compound & method & bond length [Å] \\
\hline
Cs2UO2Br4 (for U-O) & experiment & 1.69 \\
P(CN)3 (for P-C) & experiment & 1.79 \\
GaN (P63mc, wurtzite, average over the four bonds, for Ga-N) & experiment & 1.951 \\
MgSO4 (Cmcm, NiSO4 type, mean of six in MeO6 octahedron, for Mg-O) & experiment & 2.06 \\
CaFe2P2 (I4/mmm, ThCr2Si2 type, for Fe-P) & experiment & 2.24 \\
K2Si4O9 (wadeite-type, tetrahedral Si(1)-O(2), for Si-O) & experiment & 1.62 \\
Ba1.14Mo8O16 (triclinic, Mo(1)-O(1), regular clusters, for Mo-O) & experiment & 2.079 \\
MnSiO3 (pyroxmangite, tetrahedron mean, site Si7, for Si-O) & experiment & 1.632 \\